The accepted value for the bandgap of BaZn(SeO3)2 is 3.8 eV. For zinc(II) selenide (ZnSe), the bandgap is 2.7 eV.